Laboratory data

Experiments find that Yb (Fm-3m, fcc) has a longitudinal speed of sound of 1820 m/s.